Values from experiment

Task: give the experimental result for Ba3Fe2UO9 (cubic perovskite-related).
Answer: unit cell a = 8.232 Å

Task: give the experimental result for Cs2Sb2Sn3S10 (monoclinic).
Answer: unit cell a = 7.004 Å, b = 13.459 Å, c = 10.401 Å

Q: What unit cell has been measured for Ni3Sn (P63/mmc, Ni3Sn type, low-temperature form)?
A: a = 5.29 Å.

Task: give the experimental result for KInS2 (I4/mcm, TlSe type, normal conditions).
Answer: unit cell a = 7.769 Å, c = 6.672 Å

Task: give the experimental result for Nd1.1Fe3CoB4 (298 K).
Answer: unit cell a = 7.104 Å

Task: give the experimental result for SiO2 (β-tridymite, 428 K).
Answer: unit cell a = 26.171 Å, b = 4.986 Å, c = 8.196 Å

Task: give the experimental result for CeBiTe3 (R-3m, Bi2Te2S type).
Answer: unit cell a = 4.19 Å, c = 31.6 Å

Q: What unit cell has been measured for GaSmTe3 (hexagonal)?
A: a = 10.49 Å, c = 6.44 Å.

Q: What unit cell has been measured for MnSi2 (tetragonal)?
A: a = 5.51 Å.

Task: give the experimental result for LiCrTiO4 (powder, ramsdellite, Pbnm setting, 298 K).
Answer: unit cell a = 4.982 Å, b = 9.503 Å, c = 2.926 Å

Q: What unit cell has been measured for Al4Cr (P63/mmc, μ)?
A: c = 24.7 Å.

Q: What unit cell has been measured for Tl2MnAs2S5 (orthorhombic, synthetic)?
A: a = 15.34 Å, b = 7.61 Å, c = 16.65 Å.

Q: What unit cell has been measured for Li2Si2O5?
A: a = 5.82 Å, b = 14.6 Å, c = 4.78 Å.

Q: What unit cell has been measured for TcAl4 (WAl4 type)?
A: a = 5.11 Å, b = 17 Å, c = 5.11 Å.

Task: give the experimental result for Zn (P63/mmc, hcp (Mg type), 298 K).
Answer: unit cell a = 2.664 Å, c = 4.949 Å

Q: What unit cell has been measured for Gd3Sc2Ga3O12 (garnet)?
A: a = 12.6 Å.

Q: What unit cell has been measured for KCeF4 (β1)?
A: a = 6.51 Å, c = 3.76 Å.

Task: give the experimental result for KAlSiO4 (orthorhombic).
Answer: unit cell a = 9.01 Å, b = 15.67 Å, c = 8.57 Å

Task: give the experimental result for Fe (Im-3m, α (bcc), electrolytic iron).
Answer: unit cell a = 2.861 Å

Task: give the experimental result for Ba(Gd0.5Sb0.5)O3 ((NH4)3FeF6 type ordered perovskite).
Answer: unit cell a = 8.44 Å

Q: What unit cell has been measured for Fe3Al2Si3O12 (almandine, synthetic end member)?
A: a = 11.528 Å.

Task: give the experimental result for TiN (cubic, 298 K).
Answer: unit cell a = 4.246 Å

Q: What unit cell has been measured for Ta0.49Re0.51 (Im-3m, bcc, solid solution quenched from 1200 C)?
A: a = 3.16 Å.

Q: What unit cell has been measured for RuB1.5 (W2B5 type, approximate composition)?
A: a = 2.89 Å, c = 12.81 Å.

Q: What unit cell has been measured for FeTaO4 (tetragonal)?
A: a = 4.681 Å, c = 3.048 Å.

Task: give the experimental result for Ca2.5La0.5Mn2O7 (Ruddlesden-Popper n=2).
Answer: unit cell a = 19.315 Å, b = 5.368 Å, c = 5.34 Å

Task: give the experimental result for Ti3Co2O8 (ordered spinel).
Answer: unit cell a = 8.404 Å

Task: give the experimental result for AgAlS2 (I-42d, chalcopyrite).
Answer: unit cell a = 5.72 Å, c = 10.13 Å

Q: What unit cell has been measured for Ni3Sn4 (powder, Ni3Sn4 type)?
A: a = 12.363 Å.

Q: What unit cell has been measured for VTaO4 (P42/mnm, rutile type)?
A: a = 4.676 Å, c = 3.043 Å.

Q: What unit cell has been measured for (NH4)Al(SO4)2(H2O)12 (α-type alum)?
A: a = 12.24 Å.

Q: What unit cell has been measured for K5Cr10F31?
A: a = 21.576 Å, b = 7.608 Å, c = 32.865 Å.